Experimental results

[experimental] C (amorphous, film, amorphous carbon (a-C), sputtered undoped a-C coating): hardness = 32 GPa